According to lab measurements, Si (donor, (0/+), metastable, for interstitial carbon-substitutional phosphorus pair) has a defect level above the valence band of 0.48 eV.
According to lab measurements, Si (double acceptor, for Zn, 298 K) has a defect level above the valence band of 0.57 eV.
In the laboratory, Ge (acceptor, for Fe) shows a defect level above the valence band of 0.39 eV.
In the laboratory, SiC (P63mc, 6H, acceptor, optical ionisation energy, for Ga) shows a defect level above the valence band of 0.35 eV.
According to lab measurements, CoO (ceramic, acceptor, Li on Co site, low Li concentration, approximate, for Li) has a defect level above the valence band of 0.43 eV.
According to lab measurements, GaP (Cu-associated level, for Cu) has a defect level above the valence band of 0.39 eV.
According to lab measurements, Si ((+/0) transition, approximate, 40 MeV Si ion irradiated PNP transistor, for divacancy) has a defect level above the valence band of 0.2 eV.
According to lab measurements, SiC (P63mc, 6H, donor-like, p-type, for V) has a defect level above the valence band of 1.5 eV.
According to lab measurements, Ge (double acceptor, second level (-/2-), for Zn) has a defect level above the valence band of 0.09 eV.
According to lab measurements, GaP (acceptor, approximate, for Cd) has a defect level above the valence band of 0.1 eV.
In the laboratory, Si (donor, for Pt) shows a defect level above the valence band of 0.35 eV.
According to lab measurements, Si (electron-irradiated, for boron-related defect) has a defect level above the valence band of 0.43 eV.